Laboratory data

## RbMnCl3(H2O)2 (β, Cl(I) site, longer of two, for Mn-Cl)
Lab-measured results
bond length: 2.6 Å

## AgTlSe2 (film, hP24, for Ag-Tl)
Lab-measured results
bond length: 3.1 Å

## HCrO2 (R-3m, O-O distance across the O-H-O hydrogen bond, for O-O)
Lab-measured results
bond length: 2.5 Å

## Fe80B20 (amorphous, mean distance from partial pair distribution, for Fe-Fe)
Lab-measured results
bond length: 2.6 Å

## As2O3 (Fd-3m, arsenolite, for As-O)
Lab-measured results
bond length: 1.8 Å

## Be (Im-3m, β, bcc, high-temperature phase, stable above 1523 K, for Be-Be)
Lab-measured results
bond length: 2.2 Å

## BaBe2Si2O7 (mean over SiO4 tetrahedra, for Si-O)
Lab-measured results
bond length: 1.6 Å

## Pr2O3 (Ia-3, Tl2O3 type, for Pr-O)
Lab-measured results
bond length: 2.4 Å

## N2H5BF4 (C2/c, for N-N)
Lab-measured results
bond length: 1.4 Å

## Li14Cr2N8O (P-3, fluorite-derived, mean over 4 neighbours, for Cr-N)
Lab-measured results
bond length: 1.8 Å

## IrBr3 (for Ir-Br)
Lab-measured results
bond length: 2.5 Å

## K2OsNCl5 (Cl cis to nitrido ligand, for Os-Cl)
Lab-measured results
bond length: 2.4 Å

## La0.65Sr0.35MnO3 (rhombohedral perovskite, for Mn-O)
Lab-measured results
bond length: 2 Å

## W (β (cubic), for W-W)
Lab-measured results
bond length: 2.5 Å

## MnPb8(Si2O7)3 (barysilite, six equal bonds, for Mn-O)
Lab-measured results
bond length: 2.3 Å

## FeB (Pnma, FeB type, for Fe-B)
Lab-measured results
bond length: 2.1 Å

## LiH3(SeO3)2 (Pc, Li-O(5), for Li-O, 298 K)
Lab-measured results
bond length: 2.2 Å

## ZnSe (for Zn-Se)
Lab-measured results
bond length: 2.5 Å

## (AsCl4)(AsF6) (in AsCl4 cation, for As-Cl)
Lab-measured results
bond length: 2 Å

## KZnF3 (mean metal-anion distance, for Zn-F)
Lab-measured results
bond length: 2 Å

## Mg2SiO4 (Pnma, forsterite, Si-O(2) bond, uncorrected for thermal motion, for Si-O, 1873 K)
Lab-measured results
bond length: 1.6 Å

## B4H10 (P21/c, monoclinic, between the two B atoms shared by both triangles, for B-B, 123 K)
Lab-measured results
bond length: 1.8 Å

## Rb (Im-3m, bcc, for Rb-Rb, 78 K)
Lab-measured results
bond length: 4.9 Å

## Zr(SO4)2(H2O) (P-1, γ, S(1)-O(8), for S-O)
Lab-measured results
bond length: 1.5 Å